Reported measurements

compound, source, activation energy of diffusion [eV]
Si (for O), experimental, 2.5
CdTe (for Cl), experimental, 1.6
InSb (for Cu), experimental, 0.37
"Ti (α, for H)", experimental, 0.54
ZrC (for Zr), experimental, 7
GaAs (for Si), experimental, 2.5
"Fe2O3 (ceramic, hematite, in air, for Fe, 1223 to 1323 K)", experimental, 4.3
"ZnO (powder, in zinc vapor, for Zn, 993 to 1053 K)", experimental, 3.2